Experimental results

InP (at 633 nm) was studied experimentally, and its extinction coefficient equals 0.31.